Measured properties

- Nb (for Ni, 1261 to 1519 K): diffusion prefactor D0 (measured) 9.3 cm²/s
- Ti (polycrystal, β, second of two Arrhenius terms, for Cr, 1223 to 1873 K): diffusion prefactor D0 (measured) 4.9 cm²/s
- Fe (Im-3m, polycrystal, α, for Ni, 973 to 1173 K): diffusion prefactor D0 (measured) 9.9 cm²/s
- Nb0.82U0.18 (interdiffusion, for Nb-U, 1673 to 1873 K): diffusion prefactor D0 (measured) 9600000 cm²/s
- H2O (ice, self-diffusion, for H2O): diffusion prefactor D0 (measured) 10 cm²/s
- Fe (polycrystal, γ, for Co, 1411 to 1613 K): diffusion prefactor D0 (measured) 1.25 cm²/s
- Nb0.1Ti0.9 (polycrystal, for Fe, 1123 to 1573 K): diffusion prefactor D0 (measured) 0.0115 cm²/s
- Ag0.951Cd0.049 (for Ag, 773 to 1073 K): diffusion prefactor D0 (measured) 0.03 cm²/s
- Cu (for Ni, 1015 to 1349 K): diffusion prefactor D0 (measured) 2.7 cm²/s
- Pb0.999Ag0.001 (for Pb): diffusion prefactor D0 (measured) 6.7 cm²/s
- Cu (for S, 1023 to 1273 K): diffusion prefactor D0 (measured) 23 cm²/s
- CuZn (β, disordered, 45.65-48.1 at.% Zn, for Zn, 770 to 1090 K): diffusion prefactor D0 (measured) 0.0035 cm²/s
- W (for Ta, 1578 to 2648 K): diffusion prefactor D0 (measured) 3.05 cm²/s
- SiO2 (amorphous, molecular water, from profiles via diffusion-reaction model, for H2O, 473 to 1473 K): diffusion prefactor D0 (measured) 0.00013 cm²/s
- SiO2 (amorphous, film, phosphosilicate source, N2, for P): diffusion prefactor D0 (measured) 0.186 cm²/s
- Co0.49Ni0.51 (polycrystal, paramagnetic region, for Ni): diffusion prefactor D0 (measured) 0.21 cm²/s
- Cu0.72Zn0.28 (α, intrinsic diffusion coefficient in alloy, for Cu, 973 to 1183 K): diffusion prefactor D0 (measured) 0.81 cm²/s
- Nb (Im-3m, bcc, dilute H, above 270 K, for H): diffusion prefactor D0 (measured) 0.0005 cm²/s
- Nb0.66Ti0.34 (polycrystal, for Nb, 1773 to 2273 K): diffusion prefactor D0 (measured) 0.1 cm²/s
- Si (for In, 1273 to 1473 K): diffusion prefactor D0 (measured) 752 cm²/s
- Cu0.8Zn0.2 (α, chemical interdiffusion coefficient, for Zn): diffusion prefactor D0 (measured) 0.09 cm²/s
- Fe0.703Ni0.297 (polycrystal, for Fe, 1258 to 1578 K): diffusion prefactor D0 (measured) 9.98 cm²/s
- Al (for Zr, 804 to 922 K): diffusion prefactor D0 (measured) 548000 cm²/s
- C (for Ni, in the basal plane, 813 to 1193 K): diffusion prefactor D0 (measured) 102 cm²/s
- InAs (for Cu, 513 to 783 K): diffusion prefactor D0 (measured) 0.0036 cm²/s
- Ni (for H, 297 to 1393 K): diffusion prefactor D0 (measured) 0.00644 cm²/s
- Ni (for Ni, 1143 to 1523 K): diffusion prefactor D0 (measured) 1.27 cm²/s
- Co (α, 5 atm hydrogen, for H, 673 to 823 K): diffusion prefactor D0 (measured) 0.0083 cm²/s
- GaP (for Co, 1123 to 1373 K): diffusion prefactor D0 (measured) 0.0028 cm²/s
- CdS (for Ni, 843 to 1173 K): diffusion prefactor D0 (measured) 0.00675 cm²/s
- W (bulk diffusion, for Th, 2400 K): diffusion prefactor D0 (measured) 1 cm²/s
- KI (Fm-3m, NaCl type, for I, 733 to 953 K): diffusion prefactor D0 (measured) 0.0012 cm²/s